Pb (EPT-76 temperature scale) by measurement -> superconducting temperature 7.1999 K
Li2IrSi3 (P31c, trigonal) by measurement -> superconducting temperature 3.8 K
RhZr2 (I4/mcm, C16) by measurement -> superconducting temperature 10.8 K
MgZn (AuCd type (oP4)) by measurement -> superconducting temperature 0.9 K
H0.05Nb0.95 (body-centred cubic) by measurement -> superconducting temperature 7.83 K
ErNi2B2C by measurement -> superconducting temperature 10.961 K
Tl2Ba2Ca3Cu4O12 (I4/mmm, nominal oxygen content) by measurement -> superconducting temperature 119 K
V3Si0.4Sn0.6 (Pm-3n, Cr3Si type) by measurement -> superconducting temperature 9.8 K
HfP1.55Se0.45 (P4/nmm, PbFCl type, onset, approximate) by measurement -> superconducting temperature 5.36 K
Be (film, deposited on cold substrate) by measurement -> superconducting temperature 9.3 K
GdBa2Cu3O7 (ceramic, YBa2Cu3Oz type, oxygen content not determined) by measurement -> superconducting temperature 87 K
InSb (metallic, metallic phase, not the semiconductor) by measurement -> superconducting temperature 1.9 K